When Dy2(SO4)3 (orthorhombic) is measured, the unit cell is a = 12.68 Å.
When Ca(UO2)2(PO4)2(H2O)10 (autunite) is measured, the unit cell is a = 7 Å.
When Li0.2Zn0.9Mn0.3Cr1.6O4 (Fd-3m, cubic spinel) is measured, the unit cell is a = 8.316 Å.
Researchers measured NaF (rock-salt) and found that its unit cell is a = 4.629 Å.